Zr75Cu19Al6 (amorphous, film) by measurement -> Young's modulus 83.4 GPa
Ce (Fm-3m, γ, 298 K) by measurement -> Young's modulus 33.6 GPa
Ni (bulk material, approximate) by measurement -> Young's modulus 200 GPa
C (diamond) by measurement -> Young's modulus 1220 GPa
Mg (polycrystal, randomly oriented grains) by measurement -> Young's modulus 43 GPa
Cu (along [100]) by measurement -> Young's modulus 66.7 GPa
C (diamond, approximate, AFM tip material) by measurement -> Young's modulus 1220 GPa
ZrC (cubic, 293 K) by measurement -> Young's modulus 382 GPa
BN (hexagonal, atomically thin sheets, 1 to 9 layers, in the basal plane) by measurement -> Young's modulus 865 GPa
W (same in all directions, 298 K) by measurement -> Young's modulus 384.6 GPa
ZnTe (polycrystal, 298 K) by measurement -> Young's modulus 60 GPa
Sc2O3 (1073 K) by measurement -> Young's modulus 170 GPa
TiC (298 K) by measurement -> Young's modulus 462 GPa
MgO (computed from measured single-crystal elastic constants, along [111], 298 K) by measurement -> Young's modulus 348.9 GPa
BeO (ceramic, 0 to 5% porosity, 294 K) by measurement -> Young's modulus 310 GPa
TiB2 (P6/mmm, hexagonal, orientation average from single-crystal elastic constants) by measurement -> Young's modulus 561 GPa